Reported measurements

compound, source, surface energy [J/m²]
"NaCl (Fm-3m, (100) face, NaCl structure)", measured, 0.276
Ge ((111) face), measured, 1.1
"Si (Fd-3m, (311) face, diamond)", measured, 1.38
"Si ((111) face, in liquid N2, 77 K)", measured, 1.24
"NaCl ((001) face, extrapolated to 0 K, 0 K)", measured, 0.276
Si ((110) face), measured, 1.81
"SiO2 ((10-11) face, quartz)", measured, 0.41
Si (solid-vapour), measured, 1.24
"KAl2(AlSi3O10)(OH)2 (muscovite, in vacuum)", measured, 5
SrF2 ((111) face), measured, 0.356
"Si ((111) face, fracture surface energy)", measured, 1.23
"UO2 ((111) face, extrapolated to 0 K, 0 K)", measured, 1.05
"CaF2 ((111) face, in liquid N2, 77 K)", measured, 0.45
"MgO ((001) face, extrapolated to 0 K)", measured, 1.04
"BaF2 (in liquid nitrogen, 77 K)", measured, 0.3
CaCO3 (298 K), measured, 0.23
"CaF2 ((111) face, in liquid nitrogen, 77 K)", measured, 0.45
"MgO (Fm-3m, (100) face, NaCl type)", measured, 1.15
"Si ((111) face, near liquid nitrogen temperature)", measured, 1.23
Si ({111} implied), measured, 1.23
BaF2 (experimental), measured, 0.28
"LiF ((100) face, 77 K)", measured, 0.34
"Si ((111) face, approximate value, cryogenic measurement, 77 K)", measured, 1.24
"NaCl ((100) face, halite)", measured, 0.3
"UO2 ((111) face, extrapolated to 0 K, 0 K)", measured, 1.4
"NaCl ((100) face, 298 K)", measured, 0.27
"CaF2 (Fm-3m, (111) face, fluorite, in liquid nitrogen)", measured, 0.45
NaCl (298 K), measured, 0.227